formula, source, density [g/cm³]
"Cu(UO2)2(PO4)2(H2O)12 (I4/mmm, torbernite, water content may be 8-12 H2O)", experimental, 3.22
"Pu (δ, 593 K)", experimental, 15.92
"MgSO4(H2O) (kieserite, monoclinic)", experimental, 2.58
TlPbI3, experimental, 6.6
"Ce6Si4S17 (triclinic, calculated from X-ray cell)", experimental, 3.934
"MgFeCa18H2(PO4)14 (R3c, whitlockite)", experimental, 3.099
"Pt (polycrystal, hard drawn)", experimental, 21.5
"NaVO3(H2O)2 (P21/c, munirite, calculated from X-ray cell)", experimental, 2.31
"CaSiO3 (β (wollastonite), 298 K)", experimental, 2.906
"Cu7Te5 (orthorhombic, calculated from cell)", experimental, 7.467
"Rb (cubic, 298 K)", experimental, 1.56
"NaCa2Mg5AlSi7O22F2 (C2/m, fluor-edenite, 298 K)", experimental, 3.076
"Ni3S4 (Fd-3m, polydymite, calculated from X-ray cell)", experimental, 4.83
"RhP3 (Im-3, CoAs3 type)", experimental, 5.16
"Ca(UO2)3(CO3)(OH)6(H2O)3 (urancalcarite, X-ray density from cell)", experimental, 4.1
"SnBi4Te4 (trigonal, calculated from X-ray lattice parameters)", experimental, 8.055
"La (Fm-3m, fcc)", experimental, 6.186
"YVO4 (I41/amd, zircon, Nd-doped)", experimental, 4.22
"Ba3AlSb3 (orthorhombic, calculated from the unit cell)", experimental, 4.998
NiS (millerite), experimental, 5.36
NaAlCO3(OH)2 (powder), experimental, 2.4
"UO2 (theoretical (fully dense), 298 K)", experimental, 10.96
In2O3 (298 K), experimental, 7.08
KLiFeAl(AlSi3O10)(OH)2 (zinnwaldite), experimental, 2.9